Experimental results

Measurements on Al (99.99% purity (4N), 70 K) yield a thermal conductivity of 484 W/(m K).

Measurements on Mn (100 K) yield a thermal conductivity of 5.9 W/(m K).

Measurements on SiO2 (amorphous, fused silica, 1273 K) yield a thermal conductivity of 2.5 W/(m K).

Measurements on Al (873 K) yield a thermal conductivity of 200 W/(m K).

By experiment, one obtains for Zr (polycrystal, 973.2 K) a thermal conductivity of 23 W/(m K).

Measurements on MgSiO3 (enstatite, 293 K) yield a thermal conductivity of 4.8 W/(m K).

By experiment, one obtains for Be2C (303 K) a thermal conductivity of 8.4 W/(m K).

By experiment, one obtains for Al (99% purity) a thermal conductivity of 222 W/(m K).

Measurements on U (103 K) yield a thermal conductivity of 22 W/(m K).

Measurements on Bi2Te2.7Se0.3 (polycrystal, n-type, whole-annealed fibre core, (110) oriented, 300 K) yield a thermal conductivity of 0.71 W/(m K).

By experiment, one obtains for K1.52Sn2.96Bi7.52Se15 (polycrystal, approximate, ingot, n-type) a thermal conductivity of 1.5 W/(m K).

Measurements on SiN1.1 (amorphous, film, low-stress nitride, microscale sample) yield a thermal conductivity of 3.2 W/(m K).

By experiment, one obtains for UO2 (2500 K) a thermal conductivity of 2.5 W/(m K).

By experiment, one obtains for CaMg(CO3)2 (polycrystal, dolomite, 298 K) a thermal conductivity of 5.5 W/(m K).

By experiment, one obtains for NbB2 (hexagonal) a thermal conductivity of 17 W/(m K).

By experiment, one obtains for Cu (100 K) a thermal conductivity of 483 W/(m K).